Laboratory data

Experiments find that W (Im-3m, bcc, 273 to 373 K) has a heat capacity of 25 J/(mol K).
Experiment gives BiB3O6 (323 K) a heat capacity of 169 J/(mol K).
Experiments find that Fe2SiO4 (298.15 K) has a heat capacity of 132 J/(mol K).
Experiments find that Na (Im-3m, bcc) has a heat capacity of 28 J/(mol K).
Experiments find that CuI (298 K) has a heat capacity of 54 J/(mol K).
Experiments find that PbO2 (298 K) has a heat capacity of 64 J/(mol K).
Experiment gives PbO2 (298 K) a heat capacity of 61 J/(mol K).
Experiments find that Ge (Fd-3m) has a heat capacity of 23 J/(mol K).
Experiment gives MoC (298 K) a heat capacity of 31 J/(mol K).
Experiment gives Al2O3(H2O)3 (α, 298 K) a heat capacity of 186 J/(mol K).
Experiments find that BaSO4 (barytes) has a heat capacity of 104 J/(mol K).
Experiment gives Al (hard-drawn conductor wire) a heat capacity of 24 J/(mol K).
Experiments find that V (listed as c_v, 293 K) has a heat capacity of 26 J/(mol K).
Experiments find that Mg2SiO4 (Imma, wadsleyite (β), 298 K) has a heat capacity of 116 J/(mol K).
Experiment gives Ta (mean over range, 273 to 373 K) a heat capacity of 26 J/(mol K).
Experiments find that Al2O3 (sapphire, labelled Cv in source, 300 K) has a heat capacity of 78 J/(mol K).